Laboratory data

composition & method & formation enthalpy [kcal/mol] \\
\hline
KCNO & experiment & -100 \\
FeS2 (pyrite, 298 K) & experiment & -41 \\
Ca(NO3)2(H2O)3 (298 K) & experiment & -439.05 \\
BeSO4(H2O) (298 K) & experiment & -361 \\
Sn(OH)4 (298 K) & experiment & -268.9 \\
UAl3 & experiment & -25.2 \\
Mg2Ge (298 K) & experiment & -27.53 \\
Au0.84Sn0.16 (P63/mmc, ε-brass type (A3), 298 K) & experiment & -0.97 \\
CrI2 (298 K) & experiment & -37.5 \\
Fe3P (298 K) & experiment & -39.1 \\
Ca3SiO5 (298 K) & experiment & -699.5 \\
MoS2 (crystalline, 298 K) & experiment & -65.8 \\
UN (298 K) & experiment & -68.5 \\
NOClO4 (solid) & experiment & -41.79 \\
KBrO3 (298 K) & experiment & -81.58 \\
RbCl (Fm-3m, NaCl type, 298 K) & experiment & -105.1 \\
MnSiO3 (amorphous, glassy, 298 K) & experiment & -307.2 \\
GaP (F-43m, sphalerite, from cell with red phosphorus, 298 K) & experiment & -24.8 \\
Sb2O3 (298 K) & experiment & -168.4 \\
AgIO3 (298 K) & experiment & -40.9 \\
MnS (red, 298 K) & experiment & -47.6 \\
ThBr4(H2O)7 (298 K) & experiment & -757.2 \\
ZnS (P63mc, wurtzite, 298 K) & experiment & -45 \\
KH & experiment & -14.4 \\